{"formula": "LiIO3 (in the basal plane)", "source": "experimental", "static permittivity": 8.4}
{"formula": "PbTiO3 (film, at 10 kHz, epitaxial (111) film on sapphire, comb electrodes, 298 K)", "source": "experimental", "static permittivity": 370}
{"formula": "CdSe (clamped, high frequency, along c)", "source": "experimental", "static permittivity": 10}
{"formula": "K0.67Ba0.33Ga1.33Ge2.67O8 (C2/m, ceramic, at ~13 GHz)", "source": "experimental", "static permittivity": 6.9}
{"formula": "Ba0.1La0.9Mg0.45Ti0.55O3 (ceramic, at 8.29 GHz)", "source": "experimental", "static permittivity": 31}
{"formula": "SiO2 (film, oxide on Si)", "source": "experimental", "static permittivity": 3.9}
{"formula": "Ca5Ta2Ti0.6Hf0.4O12 (ceramic, complex perovskite, at microwave frequency (about 4 GHz))", "source": "experimental", "static permittivity": 34}
{"formula": "KH2PO4 (KDP, clamped, in the basal plane)", "source": "experimental", "static permittivity": 44}